Laboratory data

According to lab measurements, AlH3 (hexagonal, 298 K) has a formation enthalpy of -11.4 kJ/mol.

According to lab measurements, MgH2 (298 K) has a formation enthalpy of -75.7 kJ/mol.

In the laboratory, W5Si3 (tetragonal) shows a formation enthalpy of -125.6 kJ/mol.

In the laboratory, AsS (β, 298.15 K) shows a formation enthalpy of -31 kJ/mol.

According to lab measurements, ThO2 (298 K) has a formation enthalpy of -1220 kJ/mol.

In the laboratory, Co2SiO4 (298 K) shows a formation enthalpy of -1408 kJ/mol.

In the laboratory, CsF (298 K) shows a formation enthalpy of -553 kJ/mol.

According to lab measurements, Li2O (Fm-3m, CaF2 type, 298 K) has a formation enthalpy of -597 kJ/mol.

According to lab measurements, TiC has a formation enthalpy of -184.6 kJ/mol.

According to lab measurements, Al2O3 (R-3c, α) has a formation enthalpy of -1678.5 kJ/mol.

According to lab measurements, PuCl3(H2O)6 (298 K) has a formation enthalpy of -2773.4 kJ/mol.

In the laboratory, La2W2O9 shows a formation enthalpy of -3707 kJ/mol.

According to lab measurements, B (amorphous, 298 K) has a formation enthalpy of 3.77 kJ/mol.

According to lab measurements, S (monoclinic, relative to rhombic sulphur, 298.15 K) has a formation enthalpy of 0.33 kJ/mol.

In the laboratory, ZnWO4 (298 K) shows a formation enthalpy of -1235 kJ/mol.

In the laboratory, Co(OH)2 (β, 298 K) shows a formation enthalpy of -549 kJ/mol.

According to lab measurements, CoS2 (298 K) has a formation enthalpy of -153.2 kJ/mol.

According to lab measurements, P (red, relative to yellow phosphorus, 298 K) has a formation enthalpy of -18.41 kJ/mol.

According to lab measurements, BeSO4(H2O)2 (298.15 K) has a formation enthalpy of -1823.1 kJ/mol.

In the laboratory, AlN (P63mc, wurtzite, 298 K) shows a formation enthalpy of -318 kJ/mol.

In the laboratory, MgTe (P63mc, wurtzite (B4), 298 K) shows a formation enthalpy of -208 kJ/mol.

In the laboratory, W2O5 (298 K) shows a formation enthalpy of -1410 kJ/mol.

In the laboratory, TiCl2 (P-3m1, CdI2 type) shows a formation enthalpy of -477 kJ/mol.

In the laboratory, GeO (298 K) shows a formation enthalpy of -255.4 kJ/mol.

According to lab measurements, PbO (yellow form, 298 K) has a formation enthalpy of -218 kJ/mol.

According to lab measurements, AlI3 has a formation enthalpy of -309.2 kJ/mol.

In the laboratory, NbGe0.54 (tetragonal α-Nb5Ge3, 298 K) shows a formation enthalpy of -61.2 kJ/mol.

In the laboratory, AgBr (bromargyrite, 298 K) shows a formation enthalpy of -100.4 kJ/mol.

In the laboratory, KClO4 (Pnma, orthorhombic, 298 K) shows a formation enthalpy of -430.15 kJ/mol.

According to lab measurements, FeBr2 (hcp anion layers) has a formation enthalpy of -250 kJ/mol.

According to lab measurements, Mg(ClO4)2(H2O)6 (298 K) has a formation enthalpy of -2444.3 kJ/mol.

In the laboratory, CaSO4(H2O)0.5 (hemihydrate, 298 K) shows a formation enthalpy of -1576.7 kJ/mol.